Measured properties

Q: What bulk modulus has been measured for Mg2SiO4 (Imma, β, wadsleyite)?
A: 166 GPa.

Task: give the experimental result for Pb (approximate, rounded average value).
Answer: bulk modulus 50 GPa

Task: give the experimental result for Zr (hexagonal).
Answer: bulk modulus 91 GPa

Task: give the experimental result for Na (Im-3m, bcc).
Answer: bulk modulus 7.3 GPa

Q: What bulk modulus has been measured for GaSb (F-43m, zincblende, 300 K)?
A: 56 GPa.

Q: What bulk modulus has been measured for Ag2Al2Si3O10(H2O)2 (powder, natrolite, ambient phase below 1.05 GPa, O2 pressure medium, B' fixed at 4)?
A: 38 GPa.

Q: What bulk modulus has been measured for Th?
A: 60 GPa.

Q: What bulk modulus has been measured for As2Se3 (amorphous)?
A: 14 GPa.

Q: What bulk modulus has been measured for Er (adiabatic, 293 K)?
A: 44 GPa.

Task: give the experimental result for Cu (polycrystal, recrystallised electrolytic copper, 293 K).
Answer: bulk modulus 139 GPa

Task: give the experimental result for Sn (Im-3m, bcc, high-pressure phase, extrapolated to zero pressure).
Answer: bulk modulus 76 GPa

Task: give the experimental result for LiYF4 (I41/a).
Answer: bulk modulus 81 GPa

Task: give the experimental result for SrSO4 (celestite, isotropic polycrystal average).
Answer: bulk modulus 82 GPa

Q: What bulk modulus has been measured for HgS (powder, cinnabar)?
A: 19 GPa.

Q: What bulk modulus has been measured for NaBr (Fm-3m, rock salt, isothermal, from single-crystal elastic constants, 300 K)?
A: 19 GPa.

Task: give the experimental result for CsH (Fm-3m, NaCl structure).
Answer: bulk modulus 8 GPa

Task: give the experimental result for KBr0.22I0.78 (Fm-3m, rock salt, adiabatic, from single-crystal constants, 300 K).
Answer: bulk modulus 12 GPa

Task: give the experimental result for Al2O3 (adiabatic, 1300 K).
Answer: bulk modulus 233 GPa

Task: give the experimental result for KCl (isothermal, 600 K).
Answer: bulk modulus 13 GPa

Task: give the experimental result for CsI (adiabatic, from single-crystal elastic constants, 298 K).
Answer: bulk modulus 13 GPa

Q: What bulk modulus has been measured for NaCl (halite)?
A: 25 GPa.

Q: What bulk modulus has been measured for CsH (6-coordinated)?
A: 8 GPa.

Q: What bulk modulus has been measured for WC (P-6m2, α-WC)?
A: 443 GPa.

Q: What bulk modulus has been measured for CaCO3 (R-3c, calcite)?
A: 77 GPa.

Task: give the experimental result for GaSb (cubic, 298 K).
Answer: bulk modulus 56 GPa

Task: give the experimental result for Al (isothermal, commercial-purity Al 1060, 343 K).
Answer: bulk modulus 73 GPa

Q: What bulk modulus has been measured for La?
A: 28 GPa.

Task: give the experimental result for Na (78 K).
Answer: bulk modulus 7.3 GPa

Task: give the experimental result for Na (115 K).
Answer: bulk modulus 7.1 GPa

Task: give the experimental result for PbO (massicot (β-PbO), isothermal, 298 K).
Answer: bulk modulus 23 GPa

Task: give the experimental result for H2O (P63/mmc, polycrystal, ice Ih, adiabatic, 260 K).
Answer: bulk modulus 9.2 GPa

Task: give the experimental result for Co (300 K).
Answer: bulk modulus 191 GPa